Reported measurements

composition & method & Néel temperature [K] \\
\hline
ErS & experiment & 7.3 \\